Laboratory data

- Ca2BAsO4(OH)4 (cahnite): density (experimental) 3.2 g/cm³
- NiS (millerite, average for natural mineral samples): density (experimental) 5.4 g/cm³